Experimental results

NaBeSi3O7(OH) (at 656 nm, eudidymite, middle principal value) by measurement -> refractive index 1.5448
Si (at 10000 nm, 750 K) by measurement -> refractive index 3.5045
Mg2B2O5 (at 589 nm, suanite, least principal value) by measurement -> refractive index 1.596
PbS (at 885.6 nm) by measurement -> refractive index 4.5
Pu (at 546.1 nm, bulk) by measurement -> refractive index 2.07
NaLi2PO4 (Pnma, at 589 nm, nalipoite, greatest principal value) by measurement -> refractive index 1.541
NaPO3(H2O)2 (at 589 nm, along c) by measurement -> refractive index 1.432
B2O3 (amorphous, at 546.1 nm) by measurement -> refractive index 1.45
Al2SiO5 (sillimanite, average index) by measurement -> refractive index 1.65
Pt (red light) by measurement -> refractive index 2.06
K2MnF5 (at 620 nm, greatest principal value) by measurement -> refractive index 1.447
LiNbO3 (at 404.7 nm, doped with 5 mol% MgO, Li/Nb = 0.946 (congruent melt), along c) by measurement -> refractive index 2.3111
CaCuSi4O10 (at 589 nm, along c) by measurement -> refractive index 1.59
Na6Mg(SO4)4 (at 589 nm, middle principal value) by measurement -> refractive index 1.4876
Ag2HPO4 (at 589 nm, along c, 298 K) by measurement -> refractive index 1.7983
C (diamond, mid-infrared) by measurement -> refractive index 2.4
TiO2 (P42/mnm, at 589 nm, rutile, in the basal plane) by measurement -> refractive index 2.605
Na6CO3(SO4)2 (at 589 nm, burkeite, least principal value) by measurement -> refractive index 1.45
Si (at 365 nm) by measurement -> refractive index 6.41
MgF2 (P42/mnm, at 213.86 nm, sellaite, along c, 292.65 K) by measurement -> refractive index 1.429
Zn5AgInS7 (at 639 nm, in the basal plane, 298 K) by measurement -> refractive index 2.39
CdS (at 515 nm, uniaxial crystal, in the basal plane) by measurement -> refractive index 2.747
NH4H2PO4 (at 633 nm, tetragonal) by measurement -> refractive index 1.521
SrTiO3 (perovskite) by measurement -> refractive index 2.409
GaAs (at 1533 nm) by measurement -> refractive index 3.38
As2S3 (amorphous, at 2000 nm) by measurement -> refractive index 2.42
Pd (at 8000 nm) by measurement -> refractive index 3.13
KH (Fm-3m, at 589 nm, B1) by measurement -> refractive index 1.453
CaCO3 (Pnma, at 589 nm, aragonite, natural, analysed, nearly pure, least principal value) by measurement -> refractive index 1.5296
ZrO2 (film, average over film preparations) by measurement -> refractive index 2
N4S4 (at 589 nm, monoclinic, anisotropic crystal) by measurement -> refractive index 2.046
CrSi2 (film, at 1549.8 nm, polycrystalline film) by measurement -> refractive index 5.462